[measured] Os (enthalpy of atomisation at 298 K, 298 K): cohesive energy = 188.6 kcal/mol
[measured] CaSe (six-coordinate structure): cohesive energy = 185 kcal/mol
[measured] Mg (heat of sublimation to free atoms, 298 K): cohesive energy = 35.9 kcal/mol
[measured] V (Im-3m, bcc, enthalpy of atomization, 298 K): cohesive energy = 123 kcal/mol
[measured] U (sublimation enthalpy at 0 K, 0 K): cohesive energy = 129 kcal/mol
[measured] MnS (six-coordinate structure): cohesive energy = 185 kcal/mol
[measured] Co (heat of sublimation to free atoms, 298 K): cohesive energy = 105 kcal/mol
[measured] Zn (sublimation enthalpy to monatomic gas at 298 K, 298 K): cohesive energy = 31.18 kcal/mol